Measured properties

NaMnP (P4/nmm, Cu2Sb type, for Mn-P) | measured | bond length 2.48 Å
XeO3 (solid, for Xe-O) | measured | bond length 1.76 Å
CaBe0.75Si1.25 (P6/mmm, AlB2 type, mixed Be/X site, for Be-Si) | measured | bond length 2.27 Å
Pt3(NH3)6(OH)3(NO3)3 (P-1, for Pt-O) | measured | bond length 2.01 Å